Reported measurements

[lab-measured] ZrC (cubic): Knoop hardness = 25.5 GPa
[lab-measured] Al2O3 (ceramic, 1 kg load, 99.9% purity, 3.92 g/cm3, grain size 3 um): Knoop hardness = 14.5 GPa
[lab-measured] C (diamond): Knoop hardness = 88 GPa
[lab-measured] Y3Al5O12: Knoop hardness = 12.8 GPa